Table 6. Forbidden gap of some solids
Material	Eg (eV)
CsInSn2S6	2.47
Cs2Ag2SnS4	2.72